For Nb₃B₄, the band gap is zero. Diiron boride is a metal (E_g = 0 eV). For cerium nickel borocarbide (CeNi₂B₂C), the band gap is zero. B (β-rhombohedral) has a band gap of around 1.56 eV. Vanadium monoboride (VB) is a metallic conductor, and has no band gap. Y₂Fe₁₄B is a metallic conductor, and has no band gap.